Values from experiment

Ca3Fe2(SiO4)3 (andradite, specific gravity) by measurement -> density 3.8 g/cm³
AlCl3 (printed as specific gravity) by measurement -> density 2.44 g/cm³